Reported measurements

By experiment, one obtains for La2Zr2O7 (Fd-3m, pyrochlore, X-ray density) a density of 6.07 g/cm³.

Measurements on FeS2 (Pnnm, marcasite, specific gravity of mineral) yield a density of 4.88 g/cm³.

By experiment, one obtains for As (specific gravity 60/60 F, 289 K) a density of 5.7 g/cm³.

Measurements on NaSCN yield a density of 1.7 g/cm³.

Measurements on ZrO2 (cubic) yield a density of 6.2 g/cm³.

By experiment, one obtains for B90Ge (R-3m, β-rhombohedral boron type, approximate composition, calculated from unit cell) a density of 2.4 g/cm³.

By experiment, one obtains for Na8(N5)8(H2O)3 (100 K) a density of 1.301 g/cm³.

By experiment, one obtains for Cu5FeS4 (bornite, orthorhombic) a density of 5.1 g/cm³.

Measurements on Nb (printed as specific gravity) yield a density of 8.57 g/cm³.

By experiment, one obtains for Ni (Fm-3m, fcc, 293 K) a density of 8.91 g/cm³.

By experiment, one obtains for AuSb2 (Pa-3, aurostibite, pyrite type, synthetic material) a density of 9.98 g/cm³.

By experiment, one obtains for N4S4 (288 K) a density of 2.22 g/cm³.